Measured properties

In the laboratory, GaN (P63mc, wurtzite, 0 K value from Varshni fit, 0 K) shows a band gap of 3.47 eV. According to lab measurements, La2Se3 has a band gap of 2.3 eV. According to lab measurements, Al0.52In0.48P (zincblende, indirect) has a band gap of 2.31 eV. According to lab measurements, Ge30.6P15.4Se8 (298 K) has a band gap of 0.41 eV. According to lab measurements, CaTiO3 (orthorhombic) has a band gap of 3.6 eV. In the laboratory, ZrS2 (P-3m1, C6, indirect) shows a band gap of 1.68 eV. In the laboratory, Mg2Sn (Fm-3m, antifluorite) shows a band gap of 0.35 eV. In the laboratory, Al2O3 (R-3c, α (corundum)) shows a band gap of 9.4 eV. In the laboratory, Si (intrinsic) shows a band gap of 1.17 eV. According to lab measurements, ReSi2 (thermal gap extrapolated to 0 K, from resistivity above 500 K, intrinsic resistivity, 0 K) has a band gap of 0.13 eV. According to lab measurements, Si (film, microcrystalline) has a band gap of 1.12 eV. According to lab measurements, InSb (F-43m, zincblende, direct) has a band gap of 0.2 eV. In the laboratory, SnS2 shows a band gap of 2.17 eV. According to lab measurements, Si (Fd-3m, diamond, low doping, 300 K) has a band gap of 1.12 eV. According to lab measurements, SrS (Fm-3m, NaCl type, indirect, X conduction band to Γ valence band, 2 K) has a band gap of 4.32 eV. According to lab measurements, K4(H2O)4GeTe4 has a band gap of 1.63 eV.